Researchers measured Zr0.5Hf0.5CoSb0.8Sn0.2 (polycrystal, half-Heusler, total, arc-melted alloy, 300 K) and found that its thermal conductivity is 4.1 W/(m K). Researchers measured Pr (P63/mmc, α-La type, 298 K) and found that its thermal conductivity is 12.5 W/(m K). Researchers measured W (273 to 373 K) and found that its thermal conductivity is 155 W/(m K). When Zn (573 K) is measured, the thermal conductivity is 101.18 W/(m K). Researchers measured C (monolayer, graphene, in the basal plane, 660 K) and found that its thermal conductivity is 632 W/(m K). Researchers measured Sn (β) and found that its thermal conductivity is 67 W/(m K). Researchers measured MgO (approximate value) and found that its thermal conductivity is 36 W/(m K). When Pu (ε, 823 K) is measured, the thermal conductivity is 12.62 W/(m K). Researchers measured SiC (ceramic, α, sintered with 0.4 wt% B and 0.5 wt% C, 1.9% porosity, 1773 K) and found that its thermal conductivity is 26.3 W/(m K). When U3Si (ε, tetragonal, 298 K) is measured, the thermal conductivity is 15 W/(m K). When GaN (bulk HVPE, Fe-doped, dislocation density 5e5 cm-2) is measured, the thermal conductivity is 230 W/(m K). When Mg5Al2Si3O10(OH)8 (clinochlore, perpendicular to cleavage plane, average, along c) is measured, the thermal conductivity is 1.97 W/(m K).